Values from experiment

compound	mean surface energy (measured) [J/m²]
W (crystal-vapor)	2.8
Au (high temperature, near melting point)	1.51
Co (1673 K)	2.42
Au	1.51
CeO2 (surface enthalpy, hydrated surface, averaged over facets)	0.86
Fe (γ, 1648 K)	2.15
NaCl (powder)	0.276
Fe (1673 K)	2.15
Co (high temperature, printed temperature unit doubtful)	2.282
SiC (ceramic)	2.8
TiO2 (P42/mnm, rutile, surface enthalpy, from enthalpy versus surface area of nanocrystalline samples, preliminary)	2.2
Mo (in argon, 1873 K)	2.1
W	2.8
Au (approximate average value)	1.5
Ni (crystal-vapor, generally at elevated temperature)	2.28
ZrO2 (tetragonal, surface enthalpy, nanocrystalline samples, area from XRD crystallite size)	0.9
Au (at high temperature)	1.4
Cu0.381Ni0.619 (composition converted from 60 wt% Ni, 1223 K)	1.8
TiC (solid, in vacuo or inert atmosphere, 1373 K)	1.19
Ni	2.3
Fe2O3 (R-3c, hematite, α, corundum structure)	1.9
TiC (in inert atmosphere, averaged over orientations, 1373 K)	1.19
Fe2O3 (maghemite (γ), defect spinel)	0.8
ZrO2 (1423 to 2573 K)	0.77